{"formula": "Ba3MgNb2O9 (ceramic, perovskite, at 9.9 GHz, 2 mol% Mn added)", "source": "measured", "static permittivity": 32}
{"formula": "Zn1.9Ti0.18Zr0.72Fe0.2O4 (β)", "source": "measured", "static permittivity": 28}
{"formula": "Pb0.94La0.06(Zr0.65Ti0.35)0.985O3 (ceramic, PLZT 6/65/35)", "source": "measured", "static permittivity": 1210}
{"formula": "BaMgF4 (clamped, eps22, along b)", "source": "measured", "static permittivity": 8}
{"formula": "MgAl2O4 (Fd-3m, ceramic, spinel, microwave frequency, transparent, spark plasma sintered at 1325 C)", "source": "measured", "static permittivity": 8.4}
{"formula": "KH2PO4 (clamped, high frequency, in the basal plane)", "source": "measured", "static permittivity": 44}
{"formula": "(K0.5Na0.5)0.95Li0.05Nb0.93Sb0.07O3 (ceramic, 001-textured, F001 91%)", "source": "measured", "static permittivity": 1393}
{"formula": "RbBr (300 K)", "source": "measured", "static permittivity": 4.83}
{"formula": "BaMg0.5W0.5O3 (perovskite, at microwave frequency)", "source": "measured", "static permittivity": 20}
{"formula": "Hg0.7Cd0.3Te (77 K)", "source": "measured", "static permittivity": 16}
{"formula": "K0.538Na0.462NbO3 (orthorhombic, at 10 kHz, pseudocubic direction, along [001], 298 K)", "source": "measured", "static permittivity": 143}
{"formula": "BaSO4 (barite, at 75 cm wavelength, along a)", "source": "measured", "static permittivity": 7.65}
{"formula": "BaTiO3 (ceramic, poled ceramic, perpendicular to poling axis)", "source": "measured", "static permittivity": 1600}
{"formula": "((Mg0.6Zn0.4)0.95Co0.05)1.02TiO3.02 (ceramic, approximate, at microwave frequencies)", "source": "measured", "static permittivity": 20}
{"formula": "SiO2 (amorphous, fused quartz, 298 K)", "source": "measured", "static permittivity": 3.9}
{"formula": "Si3N4 (amorphous, film, plasma assisted CVD)", "source": "measured", "static permittivity": 6.5}
{"formula": "Al2SiO4F2 (powder, topaz, 60 Hz, 250 mesh powder in liquid)", "source": "measured", "static permittivity": 6.09}
{"formula": "Al2O3 (alumina waveguide filling, microwave, 7-38 GHz)", "source": "measured", "static permittivity": 9.4}
{"formula": "MgO (ceramic, 298 K)", "source": "measured", "static permittivity": 8.1}
{"formula": "BaTi4O9 (ceramic, microwave frequency, polymer precursor route, sintered 1250 C)", "source": "measured", "static permittivity": 35.6}
{"formula": "Ba3.5PbNd8BiTi18O54 (ceramic, microwave)", "source": "measured", "static permittivity": 101}
{"formula": "NaI (Fm-3m, NaCl structure, at 1 MHz, 288 K)", "source": "measured", "static permittivity": 7.28}
{"formula": "BaTiO3 (clamped, in the basal plane)", "source": "measured", "static permittivity": 1970}
{"formula": "Ca0.8Sr0.2TiO3 (ceramic, perovskite, microwave frequency (GHz), over 98% dense)", "source": "measured", "static permittivity": 167}